Measured properties

Experiment gives Si0.49C0.51 (amorphous, film, hydrogenated, Tauc plot) an optical gap of 2.44 eV.
Experiments find that BiOI (powder, indirect, diffuse reflectance Tauc plot) has an optical gap of 1.77 eV.
Experiment gives Fe18Ti2O31 an optical gap of 2.09 eV.
Experiments find that Hg0.806Cd0.194Te (degenerate n-type, Burstein-Moss shifted, effective donors 2.2e16 cm-3, infrared transmission, 150 K) has an optical gap of 0.12 eV.
Experiment gives SbSI (Pnma, paraelectric, optical absorption edge, 300 K) an optical gap of 1.95 eV.
Experiment gives GaN (P63mc, film, wurtzite, direct, n-type, on sapphire, optical transmission, 298 K) an optical gap of 3.39 eV.
Experiment gives Zn0.86Co0.14O (P63mc, film, wurtzite, direct, transmittance spectrum fit) an optical gap of 2.99 eV.
Experiments find that ZrO2 (powder) has an optical gap of 5.85 eV.